Laboratory data

Experiments find that H2O (hexagonal ice, 200 K) has a thermal conductivity of 2.8 W/(m K).
Experiment gives TaC (cubic, 293 K) a thermal conductivity of 22 W/(m K).
Experiment gives ThN (high-density zone-melted, interpolated between measurements, 100 K) a thermal conductivity of 64 W/(m K).
Experiments find that CdSb (polycrystal, p-type, 0.01% Ag doped, 298 K) has a thermal conductivity of 1.2 W/(m K).
Experiments find that Al2O3 (R-3c, ceramic, α, corundum, guideline value, technical ceramic, 673 K) has a thermal conductivity of 13 W/(m K).
Experiments find that Mo (298 K) has a thermal conductivity of 138 W/(m K).
Experiments find that Cr (bulk, 300 K) has a thermal conductivity of 94 W/(m K).
Experiment gives TiN a thermal conductivity of 29 W/(m K).
Experiment gives W (approximate value, 294 K) a thermal conductivity of 156 W/(m K).
Experiment gives MgO (Fm-3m, periclase, 1273 K) a thermal conductivity of 6.7 W/(m K).
Experiment gives PbTe (2e+18 carriers per cm³, p-type, 373 K) a thermal conductivity of 1.7 W/(m K).
Experiment gives CaCO3 (polycrystal, aragonite, average over crystal orientations, 298 K) a thermal conductivity of 2.2 W/(m K).
Experiments find that MgAl2O4 (spinel, 373 K) has a thermal conductivity of 15 W/(m K).
Experiments find that Ge (Fd-3m, diamond cubic, 293 K) has a thermal conductivity of 58 W/(m K).
Experiments find that BN (film, hexagonal, 5 layers, suspended, exfoliated, in the basal plane, 300 K) has a thermal conductivity of 250 W/(m K).
Experiment gives Y2.91Yb0.09Al5O12 (Ia-3d, garnet, 3 mol% Yb doped, 298 K) a thermal conductivity of 7.6 W/(m K).